Experimental results

Rb3AgGe4Se10(H2O)2 (tetragonal) by measurement -> unit cell a = 8.767 Å, c = 15.956 Å